GdNiAl11O19 (P63/mmc, powder, magnetoplumbite) | experimental | unit cell a = 5.577 Å, c = 21.853 Å
Ni5Cd21 (cubic) | experimental | unit cell a = 9.781 Å
DyCoO3 (orthorhombic) | experimental | unit cell a = 5.162 Å, b = 5.4 Å, c = 7.398 Å
Zr94Sc11Y1O206 (t' (tetragonal), face-centred pseudo-cubic cell) | experimental | unit cell a = 5.089 Å, c = 5.118 Å
SiO2 (low cristobalite, 293 K) | experimental | unit cell a = 4.972 Å, c = 6.921 Å
Pu5Ru3 (I4/mcm, W5Si3 type) | experimental | unit cell a = 10.768 Å, c = 5.747 Å
Zn (hcp, 298 K) | experimental | unit cell a = 2.66 Å, c = 4.94 Å
ZrC (Fm-3m, B1) | experimental | unit cell a = 4.698 Å
CdS (F-43m, zincblende, precipitated from solution) | experimental | unit cell a = 5.82 Å
SiO2 (cristobalite, cubic) | experimental | unit cell a = 7.18 Å
GaAsO4 (monoclinic, high-pressure form, synthesised at 3-7 GPa) | experimental | unit cell a = 7.83 Å, b = 8.464 Å, c = 5.114 Å
LuFeB4 (YCrB4 type, 298 K) | experimental | unit cell b = 11.316 Å
BaS3 (orthorhombic) | experimental | unit cell a = 8.32 Å, b = 9.64 Å, c = 4.82 Å
H2FeAl2SiO7 (chloritoid, 298 K) | experimental | unit cell a = 9.48 Å, b = 5.48 Å, c = 18.18 Å
InSb (white tin type, metastable high-pressure phase retained at atmospheric pressure, 298 K) | experimental | unit cell a = 5.72 Å, c = 3.18 Å
Sr2RuO4 (I4/mmm, K2NiF4 type) | experimental | unit cell a = 3.87 Å, c = 12.74 Å
Hg2V2O7 (α) | experimental | unit cell a = 7.165 Å, b = 3.636 Å, c = 21.52 Å
Po (Pm-3m, simple cubic, structure marked as uncertain, 298 K) | experimental | unit cell a = 3.34 Å
AsS (pararealgar) | experimental | unit cell a = 9.909 Å, b = 9.655 Å, c = 8.502 Å
Nb2BN (powder, orthorhombic, nitrogen-deficient, Nb2BN(1-x)) | experimental | unit cell a = 3.171 Å, b = 17.85 Å, c = 3.115 Å
CsTiOAsO4 | experimental | unit cell b = 6.862 Å
TlBa2CaCu2O7 (Tl1212, oxygen-deficient) | experimental | unit cell a = 3.85 Å, c = 12.76 Å
TaS2 (powder, 2H) | experimental | unit cell a = 3.31 Å, c = 12.1 Å
RbTbSiS4 (orthorhombic) | experimental | unit cell a = 6.349 Å, b = 6.614 Å, c = 16.964 Å